Experimental results

- Sn: vacancy formation energy (experimental) 0.5 eV
- Cu (Fm-3m, fcc): vacancy formation energy (experimental) 1.17 eV
- Al (fcc, for Al): vacancy formation energy (experimental) 0.67 eV
- Cd (P63/mmc, hcp): vacancy formation energy (experimental) 0.44 eV
- Ti (Im-3m, β (bcc)): vacancy formation energy (experimental) 1.55 eV
- W (bcc): vacancy formation energy (experimental) 3.95 eV
- Cu (approximate value, monovacancy): vacancy formation energy (experimental) 1.15 eV
- AuCd (Pm-3m, CsCl type): vacancy formation energy (experimental) 0.4 eV
- Si (neutral vacancy, uncertainty 0.2 eV): vacancy formation energy (experimental) 3.6 eV
- Au (monovacancy, from analysis of Simmons-Balluffi data): vacancy formation energy (experimental) 0.87 eV
- Ni (fcc): vacancy formation energy (experimental) 1.67 eV
- Mo (monovacancy formation enthalpy): vacancy formation energy (experimental) 3.2 eV
- Au (fcc): vacancy formation energy (experimental) 0.94 eV
- Si (high-purity bulk, annealed in hydrogen): vacancy formation energy (experimental) 4 eV
- Al (monovacancy formation enthalpy): vacancy formation energy (experimental) 0.66 eV
- Zn: vacancy formation energy (experimental) 0.5 eV
- Ti (β (bcc)): vacancy formation energy (experimental) 1.55 eV
- Al (effective value from high-temperature linear fit, 750 to 925 K): vacancy formation energy (experimental) 0.71 eV
- Ag (Fm-3m, fcc): vacancy formation energy (experimental) 1.11 eV
- Pb (monovacancy, trapping model analysis): vacancy formation energy (experimental) 0.54 eV
- Cu (fcc): vacancy formation energy (experimental) 1.17 eV
- Cd (monovacancy): vacancy formation energy (experimental) 0.44 eV
- Zn (hcp, monovacancy): vacancy formation energy (experimental) 0.53 eV
- Ge (approximate value): vacancy formation energy (experimental) 2.6 eV
- Au (single vacancy, quenched specimens): vacancy formation energy (experimental) 0.97 eV
- Ag (Fm-3m, fcc): vacancy formation energy (experimental) 1.13 eV
- Au (monovacancy enthalpy, suggested value): vacancy formation energy (experimental) 0.92 eV
- Ni: vacancy formation energy (experimental) 1.54 eV
- Fe0.763Al0.237 (effective vacancy formation energy): vacancy formation energy (experimental) 1.18 eV
- Al (fcc, recommended value from several measurements): vacancy formation energy (experimental) 0.73 eV
- Mo (Im-3m, bcc): vacancy formation energy (experimental) 3.2 eV
- Ta (bcc): vacancy formation energy (experimental) 2.95 eV